The valence and conduction bands of ZnIn2Te4 are separated by around 1.4 eV. It takes around 0.86 eV to lift an electron across the band gap of TlInTe2.